Values from experiment

formula & method & Vickers hardness [kgf/mm²] \\
\hline
HfC (cubic) & experiment & 2910 \\
AlCoCrFeNi (polycrystal, bcc, as-cast, before nitriding) & experiment & 522 \\
WC (approximate) & experiment & 2400 \\
Pt0.848Ir0.152 & experiment & 160 \\
Pt0.826Rh0.174 (polycrystal, melted, annealed, Pt-10 wt% Rh, 298 K) & experiment & 75 \\
BaB6 (approximate value) & experiment & 3000 \\
Co50Mo40B10 (amorphous, metallic glass) & experiment & 1510 \\
B4C & experiment & 2500 \\
ThC2 (α) & experiment & 600 \\
Fe3O4 (magnetite, oxide scale on steel) & experiment & 580 \\
Ca5(PO4)3F (apatite) & experiment & 536 \\
Co75Si15B10 (amorphous, 298 K) & experiment & 910 \\
FeAs2 (loellingite, parallel to elongation) & experiment & 825 \\
Re (annealed, approximate guide value) & experiment & 400 \\
Cr0.36Al0.64N (film, 50 g load, arc-evaporated coating on cemented carbide, 298 K) & experiment & 3170 \\
PtCu (rhombohedral mineral, 50 g load, along c) & experiment & 277 \\
Ni3B (film, boride layer grown by boriding the metal) & experiment & 900 \\
Ti80Si20 (amorphous, melt-quenched amorphous alloy) & experiment & 530 \\
Al2O3 (R-3c, corundum) & experiment & 2060 \\
CrBe2 & experiment & 1290 \\
Y3Al5O12 (Ia-3d, garnet, Nd-doped laser crystal, along [111]) & experiment & 1550 \\
Pd (as-cast) & experiment & 44 \\
B4C (microhardness) & experiment & 3700 \\
Cr (film, electroplated coating) & experiment & 1100 \\
WC (film, polycrystalline, reactively sputtered) & experiment & 3200 \\
VC (cubic) & experiment & 2900 \\
Au (natural mineral, mean) & experiment & 51 \\
Ni77.5B15Si7.5 (amorphous) & experiment & 890 \\
SiC (CVD coating material, average of literature values) & experiment & 2500 \\
Pt0.779Rh0.221 (polycrystal, annealed, typical value, composition converted from wt%) & experiment & 95 \\
Mg2Al4Si5O18 (ceramic, cordierite) & experiment & 1000 \\
HfN (Fm-3m, NaCl type, microhardness) & experiment & 1600 \\